Reported measurements

- KMgCl3(H2O)6 (at 589 nm, carnallite, orthorhombic, approximate, maximum): birefringence (lab-measured) 0.03
- NaAl3(PO4)2(OH)4(H2O)2 (at 589 nm, wardite): birefringence (lab-measured) 0.009
- PbMoO4 (at 589 nm, wulfenite, uniaxial negative): birefringence (lab-measured) 0.121
- KNbO3 (at 1064 nm, orthorhombic): birefringence (lab-measured) 0.1323
- S (at 589 nm, α, orthorhombic): birefringence (lab-measured) 0.287
- CuSiO2(OH)2 (at 589 nm, dioptase): birefringence (lab-measured) 0.052
- Be3Al2(SiO3)6 (beryl, morganite variety): birefringence (lab-measured) 0.008
- BaB2O4 (R3c, at 1014 nm, β): birefringence (lab-measured) 0.113